Laboratory data

## CaSnO3 (specimen density 5.08 g/cm3, 0.57% water absorption, 373.5 K)
Measured results
thermal conductivity: 0.0328 W/(cm K)

## In0.7Ga0.3Sb (n-type, 300 K)
Measured results
thermal conductivity: 0.048 W/(cm K)

## MgAl2O4 (Fd-3m, spinel, natural ruby spinel R-54, Cr, Fe, V and Zn impurities, 299.64 K)
Measured results
thermal conductivity: 0.251 W/(cm K)

## BeO (ceramic, 98% beryllia ceramic, 298 K)
Measured results
thermal conductivity: 2.1 W/(cm K)

## LiAlSi4O10 (petalite, specimen details and porosity not reported, 357.8 K)
Measured results
thermal conductivity: 0.0268 W/(cm K)

## Ho (provisional value, in the basal plane, 298.2 K)
Measured results
thermal conductivity: 0.138 W/(cm K)

## CsBr (228 K)
Measured results
thermal conductivity: 0.0118 W/(cm K)

## Co (20 K)
Measured results
thermal conductivity: 2.3 W/(cm K)

## Si (film, polycrystalline, n+ doped, resistivity 2.25 mohm cm, 300 K)
Measured results
thermal conductivity: 0.24 W/(cm K)

## Pt0.8987Ir0.1013
Measured results
thermal conductivity: 0.3 W/(cm K)

## Al2O3 (ceramic, α, 373 K)
Measured results
thermal conductivity: 0.27 W/(cm K)

## Mo (at least 99.9% pure, 1600 K)
Measured results
thermal conductivity: 0.946 W/(cm K)